composition	reflectance (measured) [%]
Ag (film, at 617 nm)	98.6
Au (white light, tungsten lamp at 2850 K, selenium-cell response)	73.5
SnO2 (cassiterite, visible light, along c)	13
Ge (amorphous, at 1060 nm, typical value, 298 K)	42
BaF2 (at 10000 nm, polished surface)	4
KBr (at 77600 nm, reststrahlen peak maximum, 298 K)	80
Ag4Pd3Te4 (at 640 nm, sopcheite, R1 of anisotropic polished section)	44.4
Cu (film, at 220 nm, fresh vacuum-deposited surface)	40.4
Cr (at 425 nm, commercial crystalline Cr or Cr layers on polished steel, approximate)	72
FeCr2O4 (chromite, white light, natural mineral, mean value)	12.1
Cu10Bi12S23 (C2/m, at 400 nm, cuprobismutite, R2, higher of bireflectance pair, natural mineral)	38.7
FeTiO3 (R-3, at 420 nm, ilmenite, minimum)	19
Cu2S (Aem2, chalcocite, orthorhombic, red light, mean value)	23
Cu3AsS4 (at 464 nm, luzonite, natural mineral, As partly replaced by Sb, along c)	26
Be (at 600 nm, smooth surface, 298 K)	41
Fe (at 500 nm)	54.4
Rh (at 1060 nm)	83
Ag (film, at 600 nm, vacuum-deposited film, 55 nm thick)	96
Si3N4 (amorphous, at 1240 nm)	11
Si (at 250 nm, 298 K)	61
Cu5AgPbS4 (at 580 nm, furutobeite, R2 polarisation)	36.4
Rh (film, at 400 nm, fresh vacuum-evaporated surface)	77.6
CoS2 (Pa-3, at 400 nm, cattierite, natural mineral, minor Ni and Fe)	35.8
FeAs2 (löllingite, white light (3050 K source), relative to pyrite 54.5%, mean over orientations, 298 K)	53.8
RbCr(SO4)2(H2O)12 (at 22000 nm, alum)	6.6
PtS (at 589 nm, cooperite, natural, 1.5 wt% Pd, 0.8 wt% Ni, in the basal plane)	37.55
PdBiTe (P213, at 640 nm, michenerite)	60.8
Rh (film, at 220 nm, fresh vacuum-evaporated surface)	58.5
CuSe (at 546 nm, klockmannite, R'e, apparent extraordinary ray, may be oblique to c, along c)	35.6
Al (Fm-3m, at 1000 nm, fcc)	96
Pd6.5Ag0.5Pb4 (P3121, at 589 nm, norilskite, Ro, natural mineral, in the basal plane)	59.9
Au0.451Ag0.549 (at 541 nm, 600 fine)	88